- Sb2Te3 (R-3m, at 700 nm, tellurantimony, R2, polished section, natural mineral): reflectance (measured) 65 %
- Ir (at 1800 nm, polished, 15 degrees incidence, relative to silvered mirror, 298 K): reflectance (measured) 84.5 %
- Ge (at 590 nm, 300 K): reflectance (measured) 49 %
- Sn (at 630 nm): reflectance (measured) 82.2 %